Reported measurements

When Eu2GeSe4 (powder, α, monoclinic, 296 K) is measured, the monoclinic angle β is 108.12 °.

Researchers measured Fe5(H2O)4(PO4H)2(PO4)2 (hureaulite) and found that its monoclinic angle β is 96.27 °.

When Na2S2O3(H2O)5 is measured, the monoclinic angle β is 103.8 °.

When Cd(NH4)2(PO3)4 is measured, the monoclinic angle β is 101 °.

Researchers measured CuF2(H2O)2 (monoclinic) and found that its monoclinic angle β is 99.77 °.

Researchers measured K4Na4Al8Si8O32(H2O)10 (powder, amicite) and found that its monoclinic angle β is 88.382 °.

Researchers measured Ca(N3)2(H2O)4 and found that its monoclinic angle β is 107.7 °.

When Al(OH)3 (gibbsite) is measured, the monoclinic angle β is 94.54 °.

Researchers measured TaS3 (monoclinic) and found that its monoclinic angle β is 109.99 °.

Researchers measured Ba8(VO)6(PO4)2(HPO4)11(H2O)3 and found that its monoclinic angle β is 90.59 °.

Researchers measured LiAl(SiO3)2 (spodumene, 298 K) and found that its monoclinic angle β is 110.07 °.

Researchers measured SbI3 (monoclinic) and found that its monoclinic angle β is 109.93 °.

Researchers measured Cu3Ag2Pb3Bi7S16 (berryite) and found that its monoclinic angle β is 102.48 °.

Researchers measured CaB3O5(OH) (fabianite) and found that its monoclinic angle β is 113.3 °.

When Mg2B6O11(H2O)15 (inderite) is measured, the monoclinic angle β is 104.5 °.

When Eu2(OH)4SO4(H2O)2 (powder) is measured, the monoclinic angle β is 90.114 °.